Values from experiment

- CoO (298 K): shear modulus (experimental) 71.3 GPa